Reported measurements

Researchers measured CdTe (F-43m, zincblende, 77 K) and found that its piezoelectric coefficient e14 is 0.0335 C/m². When InSb is measured, the piezoelectric coefficient e14 is 0.071 C/m².